[lab-measured] BaSO4 (90 to 195 K): volume thermal expansion coefficient = 60 10⁻⁶/K
[lab-measured] Al2SiO4F2 (topaz, 673 K): volume thermal expansion coefficient = 20 10⁻⁶/K
[lab-measured] Mn3Al2(SiO4)3 (garnet, 673 K): volume thermal expansion coefficient = 28 10⁻⁶/K
[lab-measured] Mo: volume thermal expansion coefficient = 14.6 10⁻⁶/K
[lab-measured] H2O (ice I, 93 to 113 K): volume thermal expansion coefficient = 51 10⁻⁶/K
[lab-measured] NaI (89 to 194 K): volume thermal expansion coefficient = 123 10⁻⁶/K
[lab-measured] SiO2 (quartz, 293 K): volume thermal expansion coefficient = 34 10⁻⁶/K
[lab-measured] AgGaSe2 (I-42d, powder, chalcopyrite, 751 K): volume thermal expansion coefficient = 25.82 10⁻⁶/K
[lab-measured] Hg2Cl2 (I4/mmm, calomel, 293 to 423 K): volume thermal expansion coefficient = 103 10⁻⁶/K
[lab-measured] RbBr (298 K): volume thermal expansion coefficient = 104 10⁻⁶/K
[lab-measured] MnO (manganosite, 298 K): volume thermal expansion coefficient = 36.9 10⁻⁶/K
[lab-measured] C (Fd-3m, diamond, 301 to 378 K): volume thermal expansion coefficient = 4.36 10⁻⁶/K